Rb2Ag2GeSe4 (Eg = 1.83 eV) is a semiconductor. Li2BaGeSe4 is a semiconductor with a band gap of approximately 2.4 eV.